formula	defect level above the valence band (lab-measured) [meV]
SiC (R3m, 15R, acceptor, c-site, for B, 77 K)	700
GaAs (shallow acceptor, for Zn, 5 K)	30.7